Values from experiment

Ce3Sn7 (Ce3Sn7 type, for Ce) by measurement -> Curie-Weiss temperature -140 K
Fe0.98O (970 to 1500 K) by measurement -> Curie-Weiss temperature -40 K
Ba4Ir3O10 (fit 100-350 K, along a) by measurement -> Curie-Weiss temperature -766 K
(NH4)2IrCl6 by measurement -> Curie-Weiss temperature -20 K
SmNiSn (Pnma, TiNiSi type) by measurement -> Curie-Weiss temperature -40 K
Tl3CrS3 (powder) by measurement -> Curie-Weiss temperature 55 K
Er3Al2 by measurement -> Curie-Weiss temperature -3 K
Cr7S8 (fitted over 475-575 K) by measurement -> Curie-Weiss temperature -1340 K
CuCr0.8Ti1.2S4 (Fd-3m, spinel) by measurement -> Curie-Weiss temperature 37 K
(La0.4Pr0.6)1.2Sr1.8Mn2O7 (fit to high-temperature paramagnetic data) by measurement -> Curie-Weiss temperature 255 K
Cu0.99753Mn0.00247 (annealed, quenched-melt ingot) by measurement -> Curie-Weiss temperature -1 K
HoRu2Si2 by measurement -> Curie-Weiss temperature 12 K